Laboratory data

Cu (visible light) by measurement -> reflectance 83 %
Mo (at 500 nm, polished, arc melted, relative to magnesium carbonate, 9° incidence, 298 K) by measurement -> reflectance 56 %
InSb (at 127000 nm, free-carrier reflectivity minimum, far infrared, 300 K) by measurement -> reflectance 10.4 %
FeS2 (Pa-3, at 400 nm, pyrite, specimen a) by measurement -> reflectance 37.6 %
CaWO4 (I41/a, at 589 nm, scheelite, polished mineral surface, in air) by measurement -> reflectance 10 %
Pd4Sb3 (at 470 nm, ungavaite, R1, in air) by measurement -> reflectance 50.2 %
YTaO4 (formanite, visible light) by measurement -> reflectance 15 %
Au (film, at 10000 nm, freshly evaporated mirror coating) by measurement -> reflectance 98.9 %
Cu2FeSnS4 (at 370 nm, stannite, mean of natural samples, unpolarised light) by measurement -> reflectance 20.6 %
AuSb2 (Pa-3, at 700 nm, aurostibite) by measurement -> reflectance 63.5 %
Au (film, at 1500 nm, freshly evaporated opaque film) by measurement -> reflectance 99 %
KCl (at 63000 nm, sylvite, residual-ray band) by measurement -> reflectance 80 %
Ni (at 10000 nm, buffed, about 5 deg incidence, relative to silver mirror, 344 K) by measurement -> reflectance 98 %
CuS (P63/mmc, covellite, visible, along c) by measurement -> reflectance 24 %
Pt (film, at 220 nm, normal incidence, mirror coating) by measurement -> reflectance 40.5 %
UO2 (Fm-3m, at 470 nm, uraninite, fluorite type, natural mineral, polished section) by measurement -> reflectance 16.7 %
Sb2S2O (at 580 nm, kermesite, R1, minimum of bireflectance pair) by measurement -> reflectance 24.4 %
Os (at 1000 nm, electropolished) by measurement -> reflectance 61 %
C (at 640 nm, graphite, R2, maximum for polarised light) by measurement -> reflectance 22.8 %
Bi2Te3 (at 650 nm, tellurobismuthite) by measurement -> reflectance 65.5 %
Au (red light, exact wavelength not stated; polished surface) by measurement -> reflectance 88.2 %
KI (at 33000 nm, residual-ray band) by measurement -> reflectance 4.4 %
Pb5Sb4S11 (P21/c, at 580 nm, boulangerite, R2, polarised) by measurement -> reflectance 39.9 %
MoS2 (at 546 nm, molybdenite, along c) by measurement -> reflectance 19.5 %
Se (at 12000 nm, crystalline) by measurement -> reflectance 29.5 %
Ag (film, at 800 nm, chemically deposited, fresh thick layer) by measurement -> reflectance 96 %
Pb (at 350 nm) by measurement -> reflectance 42 %
Pd14Ag2Te9 (I4/m, at 470 nm, lukkulaisvaaraite, R2, higher of two polarisations) by measurement -> reflectance 48.3 %
Pd3Pb2 (P63/mmc, at 440 nm, plumbopalladinite, NiAs type, Rg, greater principal reflectance, natural mineral) by measurement -> reflectance 50.3 %
CuSe (klockmannite, red light, polished section, in the basal plane) by measurement -> reflectance 10 %
Au (film, at 1500 nm, freshly evaporated mirror coating, normal incidence) by measurement -> reflectance 99 %
Ir (at 600 nm) by measurement -> reflectance 72 %